Values from experiment

composition & method & unit cell \\
\hline
NaSn9Pb9BiTe20 (polycrystal, cubic) & experiment & a = 6.41 Å \\
Sb (hexagonal axes) & experiment & a = 4.31 Å, c = 11.27 Å \\
SiO2 (seifertite) & experiment & a = 4.1 Å, b = 5.05 Å, c = 4.49 Å \\
Ni10P3Sn (T1, Ni10P3Sn type, annealed at 850 C, multiphase sample) & experiment & a = 7.67 Å \\
FeB (B27 (FeB type)) & experiment & a = 5.5 Å, b = 2.95 Å, c = 4.06 Å \\
ScCo3B2 (P6/mmm, 298 K) & experiment & c = 3 Å \\
Rb2BeC60 (fcc, nominal composition, RbCl by-product present) & experiment & a = 14.45 Å \\
Ni3Sn2 (P63/mmc, NiAs type (B8), partially filled, saturated with Sn) & experiment & a = 4.05 Å, c = 5.12 Å \\
KAlSi3O8 (high sanidine) & experiment & a = 8.6 Å, c = 7.18 Å \\
Mg0.5Al6H(SO4)7F6(H2O)33 (R-3, cossaite) & experiment & a = 22.01 Å, c = 9.24 Å \\
NaGaSnS4 (cubic) & experiment & a = 13.02 Å \\
Mg2Ho (P63/mmc, MgZn2 type) & experiment & a = 6.02 Å \\